Measured properties

Researchers measured CdS (approximate, 300 K) and found that its thermal conductivity is 20 W/(m K).